- MnO (Fm-3m, rock salt): unit cell (experimental) a = 4.43 Å
- NbN0.4 (Nb2N, h.c.p. Nb sublattice, low-N phase limit): unit cell (experimental) a = 3.05 Å, c = 4.96 Å